When AgLa3SiS7 (hexagonal) is measured, the unit cell is c = 5.76 Å.
When PbO (P4/nmm, red, PH4I type (B10)) is measured, the unit cell is a = 3.96 Å, c = 5 Å.
When PuB2 (P6/mmm, AlB2 type) is measured, the unit cell is a = 3.18 Å.
When CuSO4(H2O)5 (triclinic) is measured, the unit cell is a = 6.11 Å, b = 10.71 Å, c = 5.96 Å.
When Ba6Co6ClO16 (P-6m2, 6H) is measured, the unit cell is a = 5.67 Å, c = 14.47 Å.
Researchers measured TiS2 (hexagonal) and found that its unit cell is a = 3.41 Å, c = 5.7 Å.
When InSbO4 (P42/mnm, rutile type) is measured, the unit cell is a = 4.74 Å, c = 3.21 Å.
Researchers measured In0.25Sb0.75 (Pm-3m, simple cubic, metastable phase) and found that its unit cell is a = 3.06 Å.
Researchers measured GdFe11Ti (I4/mmm, ThMn12 type) and found that its unit cell is a = 8.5 Å, c = 4.77 Å.
Researchers measured Bi3Fe0.5Nb1.5O9 and found that its unit cell is a = 5.43 Å, b = 5.46 Å, c = 25.39 Å.
When SiO2 (MC tridymite, 295 K) is measured, the unit cell is a = 18.52 Å, b = 5 Å, c = 23.81 Å.
When PuO (Fm-3m, NaCl type, 298 K) is measured, the unit cell is a = 4.96 Å.
Researchers measured AgTl3Te2 and found that its unit cell is a = 11.02 Å, b = 7.43 Å, c = 9.89 Å.
When Ba4LiBi3O11 (P4/mmm, powder, tetragonal perovskite-type) is measured, the unit cell is a = 6.1 Å, c = 8.63 Å.
Researchers measured NaAl(PO4)F (lacroixite, monoclinic) and found that its unit cell is b = 8.19 Å.
When CsTlF4 is measured, the unit cell is a = 8.4 Å, b = 8.48 Å, c = 6.57 Å.